In the laboratory, ZnSe (at 532 nm) shows a refractive index of 2.7.
According to lab measurements, ZrSiO4 (I41/amd, at 589 nm, zircon, in the basal plane, 298 K) has a refractive index of 1.924.
In the laboratory, CaMg(CO3)2 (R-3, at 589 nm, dolomite, in the basal plane) shows a refractive index of 1.68.
According to lab measurements, Fe3(OH)2Si4O10 (at 589 nm, minnesotaite, middle principal value) has a refractive index of 1.618.
In the laboratory, MnO(OH) (P21/c, at 671 nm, manganite, greatest principal value) shows a refractive index of 2.53.
According to lab measurements, MnBe(PO4)(OH) (P21/c, at 589 nm, väyrynenite, middle principal value) has a refractive index of 1.662.
According to lab measurements, NaAlSi3O8 (at 589 nm, low albite, Al,Si-ordered, greatest principal value) has a refractive index of 1.539.
According to lab measurements, CsAl(SO4)2(H2O)12 (at 589 nm) has a refractive index of 1.4586.
According to lab measurements, Bi12GeO20 (at 632.8 nm) has a refractive index of 2.548.
In the laboratory, Mn(OH)2 (at 589 nm, pyrochroite) shows a refractive index of 1.7.
In the laboratory, BN (at 1.22364e+06 nm, at 245 GHz) shows a refractive index of 2.0727.
In the laboratory, Na0.784Ca0.216Al1.216Si2.784O8 (at 589 nm, low plagioclase (oligoclase), least principal value) shows a refractive index of 1.539.
According to lab measurements, LiGaO2 (at 470 nm, greatest principal value) has a refractive index of 1.7852.
In the laboratory, B2O3 (amorphous, at 546.1 nm, 293 K) shows a refractive index of 1.465.
In the laboratory, LiAlSi4O10 (P2/c, at 589 nm, petalite, least principal value) shows a refractive index of 1.505.
According to lab measurements, KEr(MoO4)2 (at 589 nm) has a refractive index of 1.877.
According to lab measurements, TiO2 (film, at 530 nm, evaporated from Ti3O5, substrate 250 C) has a refractive index of 2.32.
In the laboratory, MgF2 (at 600 nm) shows a refractive index of 1.36.
In the laboratory, CaFeSi2O6 (C2/c, at 589 nm, hedenbergite, least principal value) shows a refractive index of 1.721.
In the laboratory, CoCl2(H2O)6 (at 589 nm, albrittonite, greatest principal value) shows a refractive index of 1.576.
According to lab measurements, SiO2 (amorphous, at 404.7 nm, 291 K) has a refractive index of 1.4697.
In the laboratory, (CaO)2(Al2O3)(H2O)8 (at 589 nm, α1, in the basal plane) shows a refractive index of 1.52.
According to lab measurements, LiOH has a refractive index of 1.464.
In the laboratory, RbF (at 589 nm, cubic) shows a refractive index of 1.396.